Laboratory data

Cu2ZnGeSe4 (tetragonal) by measurement -> unit cell c = 11.05 Å
CuTe (vulcanite) by measurement -> unit cell a = 3.149 Å
LaCl3(H2O)7 (pseudomonoclinic A-centred cell, Z=4, 298 K) by measurement -> unit cell c = 12.4 Å
(BN)0.4C0.6 (cubic, diamond/c-BN type, quenched from high pressure) by measurement -> unit cell a = 3.596 Å
Zn2SnO4 (cubic) by measurement -> unit cell a = 8.627 Å
Cu2SnS3 (monoclinic) by measurement -> unit cell a = 6.653 Å, b = 11.537 Å, c = 6.665 Å
Ta2B (tetragonal) by measurement -> unit cell a = 5.78 Å
Ca2Al(PO4)2OH (bearthite, monoclinic) by measurement -> unit cell a = 7.231 Å
Pm2O3 (cubic) by measurement -> unit cell a = 10.99 Å
Pt7Cu (Fm-3m, kitagohaite, Ca7Ge type) by measurement -> unit cell a = 7.789 Å
GdB6 (Pm-3m, CaB6 type) by measurement -> unit cell a = 4.115 Å
UGa2 (orthorhombic, ferromagnetic state, 4.2 K) by measurement -> unit cell a = 4.19 Å, b = 7.287 Å, c = 4.011 Å
BiBa2V2PO11 by measurement -> unit cell a = 12.266 Å, b = 7.615 Å, c = 11.312 Å
Mg3Si4O10(OH)2 (talc) by measurement -> unit cell a = 5.27 Å, b = 9.12 Å, c = 18.85 Å
Dy3Ni7B2 (P63/mmc, 298 K) by measurement -> unit cell c = 14.315 Å
Cs2ZnSn3S8 (α, monoclinic) by measurement -> unit cell a = 7.529 Å, b = 17.688 Å, c = 12.477 Å
NiP2 (monoclinic, NiP2 type, annealed at 700 C, with Ni5P4) by measurement -> unit cell a = 6.355 Å
YbC2 (I4/mmm, CaC2 type, 5 K) by measurement -> unit cell a = 3.625 Å
NbC0.99 by measurement -> unit cell a = 4.47 Å
CaVO3 (orthorhombic, Pnma setting) by measurement -> unit cell a = 5.32 Å, b = 7.549 Å, c = 5.344 Å
Ho2SiO4Se by measurement -> unit cell a = 6.01 Å, b = 6.936 Å, c = 10.786 Å
Cd2Sb2O7 (cubic, romeite type) by measurement -> unit cell a = 10.18 Å
Cr3C2 (orthorhombic D5_10) by measurement -> unit cell a = 2.82 Å, b = 5.53 Å, c = 11.47 Å
CrFeCoNi by measurement -> unit cell a = 3.57 Å